[experimental] HgTe (77 K): static permittivity = 21
[experimental] Al2O3 (100 Hz to 8 GHz, along c, 298 K): static permittivity = 11.54
[experimental] Al2O3 (R-3c, corundum, in the basal plane, 970 K): static permittivity = 10.26
[experimental] RbH2AsO4 (paraelectric, point group -42m, unclamped (constant stress), along c): static permittivity = 27
[experimental] AlP (F-43m, zincblende, 298 K): static permittivity = 9.8
[experimental] LiF (Fm-3m, NaCl structure, 75 K): static permittivity = 8.57
[experimental] Ag3AsS3 (R3c, proustite, constant strain (clamped), along a): static permittivity = 20.2
[experimental] SiO2 (quartz, rounded average over directions, 293 K): static permittivity = 5
[experimental] SiO2 (quartz, along c, 303 K): static permittivity = 4.6
[experimental] Nb2O5 (film, at 1 kHz, reactively sputtered film): static permittivity = 39
[experimental] InP (at 10 GHz): static permittivity = 12.4
[experimental] Zn1.8SiO3.8 (ceramic, at microwave frequency, nonstoichiometric zinc silicate, sintered at 1300 C): static permittivity = 6.6
[experimental] Al2O3 (ceramic, alumina, at 10 GHz): static permittivity = 9.8
[experimental] KI: static permittivity = 4.94
[experimental] Pb0.94Sr0.05La0.01(Zr0.54Ti0.46)O3 (ceramic, perovskite, poled, free (constant stress), along poling axis, at 1 kHz, 97-98% dense): static permittivity = 1800
[experimental] Pb0.9Ba0.1Zn0.2833Nb0.5667Ti0.15O3 (ceramic, relaxor, 298 K): static permittivity = 7000
[experimental] CaCO3 (calcite): static permittivity = 7.5
[experimental] Bi1.5Zn1.0Nb1.5O7 (Fd-3m, ceramic, cubic pyrochlore, approximate value, 298 K): static permittivity = 160
[experimental] BaSO4 (barite, radio frequency, nine natural samples, along a): static permittivity = 7.85
[experimental] HfO2 (film, gate dielectric, 30 nm thick): static permittivity = 16.7
[experimental] Ba3ZnTa2O9 (ceramic, sintered at 1350 C): static permittivity = 28
[experimental] KH2AsO4 (tetragonal, clamped, along c): static permittivity = 18
[experimental] PbTe (n-type, about 1e17 to 1e18 cm-3, 80 K): static permittivity = 900
[experimental] LiTaO3 (clamped, high frequency, along c): static permittivity = 43
[experimental] ZnSe (extrapolated to 0 K, 0 K): static permittivity = 8.8
[experimental] BaZrO3 (ceramic, at 1 MHz): static permittivity = 43
[experimental] Ba3CoTa2O9 (ceramic, at microwave frequency): static permittivity = 25
[experimental] LiNbO3 (unclamped (constant stress), along a, 298 K): static permittivity = 84
[experimental] AlAs (300 K): static permittivity = 10.9
[experimental] GaN (P63mc, film, wurtzite, Mg-doped homoepitaxial layer, from slope of pair energy against reciprocal separation, low temperature): static permittivity = 9.6
[experimental] Cu3Nb2O8 (ceramic, microwave frequency): static permittivity = 11.2
[experimental] Al2O3 (sapphire, at 9.7 GHz, along c): static permittivity = 11.478